According to lab measurements, CsBH4 (Fm-3m, face-centred cubic) has a density of 2.4 g/cm³.

In the laboratory, CsBH4 (cubic) shows a density of 2.404 g/cm³.

According to lab measurements, Be2(PO4)(OH)(H2O)4 (moraesite, calculated from X-ray cell) has a density of 1.8 g/cm³.

In the laboratory, La2Zr2O7 (Fd-3m, pyrochlore, theoretical density from XRD lattice parameter) shows a density of 6 g/cm³.

In the laboratory, NiTe2 (P-3m1, powder, CdI2 type, X-ray density) shows a density of 7.74 g/cm³.

In the laboratory, Ca3Al2(SiO4)3 (grossular) shows a density of 3.56 g/cm³.

In the laboratory, Sm2(SO4)3(H2O)8 shows a density of 2.92 g/cm³.

In the laboratory, PbCl2 (cotunnite) shows a density of 5.85 g/cm³.

In the laboratory, Np (Pnma, α, 298 K) shows a density of 20.25 g/cm³.

According to lab measurements, VC (cubic, theoretical density) has a density of 5.71 g/cm³.

In the laboratory, Se (granular) shows a density of 4.8 g/cm³.

According to lab measurements, Na2Ca(SO4)2 (C2/c, glauberite, 293 K) has a density of 2.85 g/cm³.

In the laboratory, CaCO3 (293 K) shows a density of 2.7102 g/cm³.

In the laboratory, Fe3Al2(SiO4)3 (Ia-3d, garnet, specific gravity calculated from unit cell) shows a density of 4.315 g/cm³.

In the laboratory, PbCO3 (Pnma, cerussite, specific gravity) shows a density of 6.6 g/cm³.

In the laboratory, Ho3Al5O12 (garnet) shows a density of 6.3 g/cm³.